Researchers measured Ti0.65Rh0.35 (Pm-3m, CsCl type) and found that its unit cell is a = 3.11 Å.

Researchers measured Mg5(SiO4)2F2 (chondrodite) and found that its unit cell is a = 7.89 Å, b = 4.74 Å, c = 10.29 Å.